- Tc (P63/mmc, hcp): Vickers hardness (experimental) 160 kgf/mm²
- Ni (soft condition): Vickers hardness (experimental) 80 kgf/mm²
- W0.53NbMoTa (Im-3m, polycrystal, bcc, as-deposited by laser cladding, contains gas pores): Vickers hardness (experimental) 498 kgf/mm²
- Ta (annealed, 99.98% purity, 298 K): Vickers hardness (experimental) 90 kgf/mm²
- Au (gold, approximate, natural mineral): Vickers hardness (experimental) 50 kgf/mm²
- Cu9S5 (roxbyite, 50 g load): Vickers hardness (experimental) 83 kgf/mm²
- Ni (film, as electrodeposited, Watts bath pH 2.0): Vickers hardness (experimental) 138 kgf/mm²
- Ti (electrochemically deoxidised, about 10-20 ppm O, 298 K): Vickers hardness (experimental) 64 kgf/mm²